Experimental results

[measured] Nd5Fe2B6 (vs alpha-Fe, Fe 6c site, for Fe, 295 K): isomer shift = 0.19 mm/s
[measured] Fe6(OH)12SO4 (green rust GR2, Fe(III) doublet D3, vs alpha-Fe, for Fe, 78 K): isomer shift = 0.47 mm/s
[measured] CsCl (relative to BaAl4, corrected for zero-point motion, for Cs, 4.2 K): isomer shift = -0.269 mm/s
[measured] MnFe2(PO4)2(OH)2(H2O)6 (strunzite, Fe3+ at M2 site, relative to room-temperature alpha-Fe, for Fe): isomer shift = 0.4 mm/s
[measured] Fe2O3 (α, 57Fe, relative to α-Fe, for Fe): isomer shift = 0.364 mm/s
[measured] Fe2O3 (R-3c, powder, hematite, relative to alpha-Fe, natural sample, for Fe, 110 K): isomer shift = 0.52 mm/s
[measured] Cu2CdSnS4 (relative to BaSnO3 source, for Sn): isomer shift = 1.42 mm/s
[measured] Mo (dilute 181Ta impurity in host metal (181W source), relative to Ta metal absorber, for Ta, 298 K): isomer shift = -22.5 mm/s
[measured] Fe3(OH)6Cl (green rust GR1, Fe(II) doublet D1, vs alpha-Fe at ambient, for Fe, 20 K): isomer shift = 1.31 mm/s
[measured] EuF3 (151Eu, relative to EuS, for Eu): isomer shift = 11.5 mm/s
[measured] AuEr (against Pt source; phase with no quadrupole splitting listed, for Au, 4.2 K): isomer shift = 7.1 mm/s
[measured] (Ca0.98Na0.03)(Mg0.68Al0.16Fe0.10Ti0.04)(Si1.77Al0.23)O6 (C2/c, powder, diopside, Fe2+, against alpha-Fe, for Fe, 470 K): isomer shift = 1.05 mm/s
[measured] OsO4 (69.6 keV line of 189Os, relative to 189Ir metal source, for Os): isomer shift = -0.109 mm/s
[measured] EuCl3 (151Eu, against EuF3, for Eu, 298 K): isomer shift = 0.049 mm/s
[measured] EuBa2Fe0.03Cu2.97O7 (powder, against natural iron; doublet B, gamma ray perpendicular to c, for Fe, 77 K): isomer shift = 0.4 mm/s
[measured] Li13Sn5 (relative to BaSnO3, 1a site, for Sn, 298 K): isomer shift = 1.93 mm/s
[measured] KAu(CN)4 (relative to Au/Pt source at 4.2 K, for Au, 4.2 K): isomer shift = 4.12 mm/s
[measured] Fe3O4 (relative to metallic iron; sextet with 45.5 T field, for Fe): isomer shift = 0.63 mm/s
[measured] AgAlTe2 (against ZnTe source, for Te): isomer shift = 0.07 mm/s
[measured] Fe3B (powder, tetragonal, against alpha-Fe; site 2 (25.6 T); component in ball-milled powder mixture, for Fe, 298 K): isomer shift = 0.06 mm/s
[measured] Fe2O3 (R-3c, hematite, relative to 57Co:Rh; hematite component in archaeological furnace lump, for Fe, 298 K): isomer shift = 0.262 mm/s
[measured] Fe3(PO4)2(H2O)8 (vivianite, against alpha-Fe; Fe(II) site with smaller quadrupole splitting, for Fe, 80 K): isomer shift = 1.3 mm/s
[measured] Fe3(PO4)2(H2O)8 (vivianite, against alpha-Fe; Fe(II) site with larger quadrupole splitting, for Fe, 80 K): isomer shift = 1.34 mm/s
[measured] FeS2 (Pa-3, polycrystal, pyrite, relative to alpha-Fe at room temperature; natural mineral, for Fe): isomer shift = 0.32 mm/s
[measured] Li3.74Ti2.83Fe0.13O7 (Pnma, ramsdellite, vs alpha-Fe; octahedral Fe(II), 66% subspectrum; electrochemically lithiated, for Fe): isomer shift = 1 mm/s
[measured] K2FeF5 (powder, relative to iron metal at room temperature, for Fe, 300 K): isomer shift = 0.42 mm/s
[measured] Ti0.5Fe2.5O4 (Fd-3m, spinel, relative to iron metal; Fe2+-like, A and B sites, for Fe, 298 K): isomer shift = 0.79 mm/s
[measured] SnSO4 (relative to SnO2, for Sn): isomer shift = 3.9 mm/s
[measured] EuOCl (against Eu2O3, for Eu, 298 K): isomer shift = -0.43 mm/s
[measured] Fe2SiO4 (Pnma, fayalite (olivine), Fe2+ at M2 site, relative to room-temperature alpha-Fe; natural, 97 mol% fayalite, for Fe, 546 K): isomer shift = 0.943 mm/s
[measured] BaFe10Mn2O19 (hexaferrite, 2b site, relative to alpha-Fe, for Fe, 80 K): isomer shift = 0.35 mm/s
[measured] Gd3Fe5O12 (Ia-3d, powder, garnet, 24(d) site, relative to alpha-Fe at room temperature, for Fe, 298 K): isomer shift = 0.16 mm/s